Measured properties

Mg0.8Fe0.2SiO3 (bronzite, displacement along [001], along [100]) | measured | transverse speed of sound 4.745 km/s